| formula | optical gap [eV], experimental |
|---|---|
| AlB12 (α, tetragonal, optical absorption, 300 K) | 1.9 |
| NbO2F (ReO3 type, diffuse reflectance) | 3.1 |